Fe2O3 (epsilon) | measured | unit cell a = 5.1 Å, b = 8.79 Å, c = 9.44 Å
CuAl4(SO4)(OH)12(H2O)3 (chalcoalumite) | measured | unit cell a = 17.09 Å, b = 8.91 Å, c = 10.22 Å
GaSe | measured | unit cell a = 3.75 Å
Ta2C (B8_1) | measured | unit cell a = 3.1 Å, c = 4.94 Å
Mg2Y (P63/mmc, MgZn2 type) | measured | unit cell c = 9.75 Å
NpRh2Sn (polycrystal, Fe3C type, 8% Np/Rh antisite disorder, as-cast, 298 K) | measured | unit cell a = 9.72 Å, b = 4.42 Å, c = 6.9 Å
NaSr4(BO3)3 (Ia-3d, powder) | measured | unit cell a = 15.15 Å
Fe1.76Ge (P63/mmc, NiAs type) | measured | unit cell a = 4.03 Å, c = 5.02 Å
BaFe12O19 | measured | unit cell a = 5.89 Å, c = 23.18 Å
Cr2WO6 (P42/mnm, powder, trirutile) | measured | unit cell a = 4.58 Å, c = 8.87 Å
Na2Fe(P2O7) (powder, triclinic) | measured | unit cell a = 6.44 Å, b = 9.46 Å, c = 11.01 Å
CaHPO4(H2O)2 (brushite) | measured | unit cell a = 6.36 Å, b = 15.19 Å
LaAgMg (P-62m, ZrNiAl type) | measured | unit cell a = 7.85 Å
Fe (Im-3m, δ (bcc), 99.46% iron, 1673 K) | measured | unit cell a = 2.93 Å
EuFeO3 (Pbnm setting) | measured | unit cell a = 5.37 Å, b = 5.61 Å, c = 7.68 Å
HfSe3 (ZrSe3 type) | measured | unit cell a = 5.39 Å, b = 3.72 Å, c = 9.43 Å
Na8Al6Si6O24Cl2 (P-43n, sodalite) | measured | unit cell a = 8.87 Å
Cu3(CO3)2(OH)2 (azurite) | measured | unit cell a = 5.01 Å, b = 5.85 Å, c = 10.35 Å
Pb0.5Fe3(SO4)2(OH)6 (plumbojarosite, trigonal) | measured | unit cell a = 7.31 Å
InAs (temperature approximate, 873 K) | measured | unit cell a = 6.08 Å
Fe3N (ε) | measured | unit cell c = 4.36 Å
BaLa0.1Fe11.9O19 (P63/mmc, powder, magnetoplumbite, 298 K) | measured | unit cell a = 5.89 Å, c = 23.21 Å
Tb (P63/mmc, hcp, 298 K) | measured | unit cell a = 3.61 Å, c = 5.71 Å
K3B3O6 (R-3c) | measured | unit cell a = 12.76 Å, c = 7.34 Å